Q: What bulk modulus has been measured for BN (F-43m, zincblende)?
A: 369 GPa.

Q: What bulk modulus has been measured for Sc (298 K)?
A: 54.6 GPa.

Task: give the experimental result for SrTiO3 (Pm-3m, cubic perovskite, adiabatic).
Answer: bulk modulus 174 GPa

Q: What bulk modulus has been measured for Al (measurement temperature between 1 and 300 K)?
A: 72.2 GPa.

Task: give the experimental result for MgSiO3 (perovskite, aggregate value from single-crystal moduli, 295 K).
Answer: bulk modulus 245 GPa

Task: give the experimental result for CsCl (polycrystal, cubic, polycrystal average from single-crystal data, 293 K).
Answer: bulk modulus 18 GPa

Q: What bulk modulus has been measured for Cu (cubic, adiabatic, 298 K)?
A: 137.3 GPa.

Q: What bulk modulus has been measured for Ti0.7Nb0.3 (Im-3m, β (bcc), from single-crystal elastic constants)?
A: 118.7 GPa.

Q: What bulk modulus has been measured for Cd (Reuss value from measured single-crystal elastic constants, 298 K)?
A: 44.4 GPa.

Task: give the experimental result for KCl (295 K).
Answer: bulk modulus 17.5 GPa

Task: give the experimental result for Mg2SiO4 (adiabatic, isotropic average, 1700 K).
Answer: bulk modulus 103.7 GPa

Q: What bulk modulus has been measured for Cr2N?
A: 275 GPa.

Q: What bulk modulus has been measured for In0.53Ga0.47As (F-43m, zincblende)?
A: 69 GPa.

Q: What bulk modulus has been measured for SiO2 (quartz)?
A: 37.7 GPa.

Q: What bulk modulus has been measured for B (R-3m, R-12 (alpha-rhombohedral))?
A: 213 GPa.

Task: give the experimental result for PbTe (from single-crystal elastic constants, 200 K).
Answer: bulk modulus 42.6 GPa